Experimental results

Fe0.942Si0.058 (3 wt% Si, along [100]) was studied experimentally, and its saturation magnetostriction equals 27 10⁻⁶.

As measured, Fe73Ga27 (polycrystal, saturated above 1500 Oe, minor precipitates present) is found to have a saturation magnetostriction of 76 10⁻⁶.

As measured, Fe72.6Ga27.4 (polycrystal, D0_3, as-cast, measured parallel to field, 298 K) is found to have a saturation magnetostriction of 130 10⁻⁶.

As measured, Fe83Ga17 (undoped reference alloy) is found to have a saturation magnetostriction of 72 10⁻⁶.